Values from experiment

composition, source, monoclinic angle β [°]
H3PO4(H2O)0.5, experimental, 109
Cu2Pb2(Te4O11)(NO3)2 (monoclinic), experimental, 129.01
Ca2Al(OH)6Cl0.5(CO3)0.25(H2O)2.4 (hydrocalumite), experimental, 104.22
Na2CO3 (monoclinic), experimental, 101.35
"NaCrF4 (monoclinic, 298 K)", experimental, 101.8
"K2FeGe3Se8 (monoclinic, 153 K)", experimental, 96.04
Pb2SiSe4 (monoclinic), experimental, 108.36
"Na2Mn5FeAl(PO4)6 (bobfergusonite, cell transformed from P21/n to C2/c setting)", experimental, 114.35